Experimental results

Ba0.54Sr0.46Nb2O6 (doped with 0.5 wt% Y2O3, along c, 298 K) was studied experimentally, and its static permittivity equals 800.
As measured, Ca(Li0.267Nb0.533Sn0.2)O3 (Pnma, ceramic, orthorhombic perovskite, CaTiO3 type, at 11-13 GHz, oxygen-deficient (O3-delta), sintered 1150 C 5 h, bulk density 4.31 g/cm3) is found to have a static permittivity of 24.
As measured, Na2CO3 (anhydrous, at 60 MHz, 293 K) is found to have a static permittivity of 8.4.
As measured, SbI3 (R-3, at 3.75e8 Hz) is found to have a static permittivity of 9.1.
Pb0.75Ca0.25TiO3 (ceramic, poled, constant stress, perpendicular to poling axis, 298 K) was studied experimentally, and its static permittivity equals 158.
KNbO3 (orthorhombic, eps11, unclamped, along a, 298 K) was studied experimentally, and its static permittivity equals 160.
As measured, GaSb (F-43m, zincblende) is found to have a static permittivity of 16.
LiNbO3 (clamped, Curie temperature 1165 C, in the basal plane) was studied experimentally, and its static permittivity equals 44.
SiO2 (amorphous, glass, at 9.4 GHz, 293 K) was studied experimentally, and its static permittivity equals 3.8.
NaCl (low frequency, 298 K) was studied experimentally, and its static permittivity equals 5.9.
MgSiO3 (silicate formed by annealing MgO film on Si) was studied experimentally, and its static permittivity equals 6.6.
As measured, Pb0.80Ca0.20TiO3 (ceramic, poled, constant stress, along poling axis, 298 K) is found to have a static permittivity of 135.
SrSO4 (celestine, along b) was studied experimentally, and its static permittivity equals 18.
Ge (Fd-3m, diamond, very long wavelength limit, far infrared) was studied experimentally, and its static permittivity equals 16.
As measured, ((K0.5Na0.5)0.95Li0.05Nb0.93Sb0.07O3)0.98(BaZrO3)0.02 (ceramic, 001-textured, F001 85%, approximate) is found to have a static permittivity of 1600.
C (Fd-3m, diamond, CVD diamond) was studied experimentally, and its static permittivity equals 5.7.